Measured properties

- SnO2 (film, undoped, spray pyrolysis, optical absorption): optical gap (measured) 4.0 eV
- BiNbO4 (Pnma, powder, orthorhombic, solution method, 114 nm average particle size, diffuse reflectance): optical gap (measured) 3.0 eV
- TiO2 (powder, anatase, crystallite size 41.7 nm, diffuse reflectance): optical gap (measured) 3.2 eV
- TeO2 (amorphous, film, as-deposited, reactively sputtered, stoichiometric, Tauc plot): optical gap (measured) 3.7 eV
- Zn0.99Co0.01O (P63mc, film, wurtzite, direct, transmittance spectrum fit): optical gap (measured) 3.2 eV
- Si0.5Ge0.5 (amorphous, film, hydrogenated a-Si,Ge:H, about 50 at.% Ge, glow discharge, Tauc plot): optical gap (measured) 1.4 eV
- Fe2O3 (R-3c, powder, hematite, diffuse reflectance): optical gap (measured) 2.0 eV
- Ba2TbBi0.5Sb0.5O6 (polycrystal, cubic double perovskite, direct transition assumed, diffuse reflectance Tauc plot): optical gap (measured) 2.5 eV
- CuGaO2 (film, sol-gel film annealed at 800 C in N2, optical transmission): optical gap (measured) 3.6 eV
- Bi2S3 (film, sputtered, then annealed 1 h in sulfur at 200 C, Tauc plot): optical gap (measured) 2.0 eV
- ZrScW2PO12 (Pbcn, orthorhombic, direct-gap Tauc plot, UV-vis absorption, 298 K): optical gap (measured) 3.2 eV
- B (crystalline boron, optical measurements): optical gap (measured) 1.5 eV